Measured properties

When Na2CO3 is measured, the melting point is 864 °C.

Researchers measured BeO (ceramic, 99.5% pure) and found that its melting point is 2550 °C.